Laboratory data

compound	linear thermal expansion coefficient (experimental) [10⁻⁶/K]
CrB (Cmcm, CrB type)	12
Sc (along c, 298 K)	16
Mg (P63/mmc, hcp, 293 K)	27
Cu0.676Zn0.324 (well-annealed, provisional values, 500 K)	20
SiO2 (amorphous, quartz fibre)	0.4
Al2O3 (α, 293 K)	5.4
Cu (100 K)	10
Zr (hexagonal)	5.9
Bi (in the basal plane, 10 K)	1.2
CaFeSi2O6 (hedenbergite, along a, 297 to 1273 K)	7.2
VSi2	15
AgCl (cerargyrite, 293 K)	31